Measured properties

compound	density (experimental) [g/cm³]
ZnI2 (287.2 K)	4.666
Al2SiO5 (Pnma, sillimanite, 298 K)	3.248
Ca2NaH(SiO3)3 (pectolite, specific gravity of mineral)	2.8
S (orthorhombic, 293 K)	2.09
NiAs (P63/mmc, niccolite)	7.6
WC (theoretical density)	15.77
Ni2(CO3)(OH)2(H2O) (otwayite)	3.41
NaBF3(OH) (hexagonal, 293 K)	2.46
Na2ZnSn2S6 (orthorhombic, from X-ray cell)	3.239
Ni2SiO4 (Fd-3m, spinel, 298 K)	5.351
FeSO4(H2O)4 (P21/c, rozenite, calculated from unit cell)	2.29
V11Ge8	6.99
GaSb (577 K)	5.65
PbU2S5 (orthorhombic, calculated from X-ray cell)	7.75
NiSb (300 K)	8.75
NaZn(OH)MoO4 (Pnma, calculated from lattice parameters)	3.965